As measured, La3Ni2B2N3 (tetragonal) is found to have a unit cell of c = 20.517 Å. As measured, CaBe0.75Si1.25 (P6/mmm, AlB2 type) is found to have a unit cell of a = 3.94 Å, c = 4.38 Å. MnF2 (P42/mnm, rutile, 298 K) was studied experimentally, and its unit cell equals c = 3.293 Å. As measured, Cu1.8S (Fm-3m, cubic, anti-fluorite type, 443 K) is found to have a unit cell of a = 5.56 Å. As measured, CuGaSnSe4 (tetragonal) is found to have a unit cell of a = 5.611 Å, c = 10.986 Å. Mn(TaO3)2 (monoclinic) was studied experimentally, and its unit cell equals a = 9.52 Å, b = 11.489 Å, c = 5.14 Å. As measured, GaPO4(H2O)2 (orthorhombic) is found to have a unit cell of a = 9.896 Å, b = 8.594 Å, c = 9.572 Å. As measured, Li (Im-3m, bcc (A2), 90 K) is found to have a unit cell of a = 3.483 Å. Y28O22F40 (fluorite-derived ordered superstructure, long-period superstructure repeat, ideal composition of assigned stacking) was studied experimentally, and its unit cell equals c = 155.2 Å. NaHS (Fm-3m, B1, high-temperature phase, above 85 C) was studied experimentally, and its unit cell equals a = 6.06 Å. Al2SiO5 (sillimanite, 673 K) was studied experimentally, and its unit cell equals a = 7.493 Å, b = 7.704 Å, c = 5.787 Å. Eu2(WO4)3 (monoclinic) was studied experimentally, and its unit cell equals a = 7.68 Å, b = 11.46 Å, c = 11.4 Å. YBe13 was studied experimentally, and its unit cell equals a = 10.24 Å. As measured, CsLa2Ti2NbO10 (P4/mmm, powder, Dion-Jacobson layered perovskite, 297 K) is found to have a unit cell of a = 3.85 Å, c = 15.397 Å. As measured, Nd3Ni13B2 (P6/mmm, 298 K) is found to have a unit cell of a = 5.023 Å. As measured, CaAs2O6 (P-31m) is found to have a unit cell of a = 4.82 Å, c = 5.07 Å. As measured, ErV1.77Ta0.23B6 (Y2ReB6 type, 293 K) is found to have a unit cell of a = 11.28 Å, b = 8.94 Å, c = 3.39 Å. SiAl4O2N4 (15R) was studied experimentally, and its unit cell equals a = 3.01 Å, c = 41.81 Å. Ni12P5 (I4/m, Ni12P5 type, LT, annealed at 850 °C, in Ni-P-Sn multiphase sample) was studied experimentally, and its unit cell equals c = 5.072 Å. As measured, Na8(AlGeO4)6(BH4)2 (P-43n, powder, sodalite) is found to have a unit cell of a = 9.059 Å. RbSnS2 (trigonal) was studied experimentally, and its unit cell equals a = 3.76 Å, c = 24.43 Å. As measured, FeAl2S4 is found to have a unit cell of a = 3.63 Å, c = 35.65 Å. As measured, KNd9(SiO4)6O2 (P63, hexagonal, P63) is found to have a unit cell of a = 9.576 Å, c = 7.009 Å. As measured, Mo (Im-3m, bcc, 298 K) is found to have a unit cell of a = 3.1 Å. As measured, Ga7.7Mn2.3 (φ, Hg4Ni type) is found to have a unit cell of a = 5.597 Å. As measured, NH4Br (Pm-3m, B2 (CsCl type), phase stable below 411 K) is found to have a unit cell of a = 4.05 Å. As measured, SmF3 (DO6) is found to have a unit cell of a = 6.99 Å, c = 7.16 Å. As measured, CuGaTe2 (I-42d, chalcopyrite, 298 K) is found to have a unit cell of a = 6.013 Å, c = 11.93 Å. As measured, Sr0.88Ca0.12Li0.22Nb0.66Ti0.12O3 (ceramic, perovskite) is found to have a unit cell of a = 3.985 Å. KC60 (body-centred orthorhombic, 298 K) was studied experimentally, and its unit cell equals a = 9.107 Å, b = 9.953 Å, c = 14.321 Å. As measured, Ti3SiC2 (powder) is found to have a unit cell of a = 3.066 Å, c = 17.63 Å. LaOF (powder, tetragonal, phase in 20% SrO/LaF3 catalyst) was studied experimentally, and its unit cell equals a = 4.091 Å, c = 5.837 Å.